{"formula": "Ca5Ta2ZrO12 (ceramic, at 5.38 GHz)", "source": "measured", "static permittivity": 21}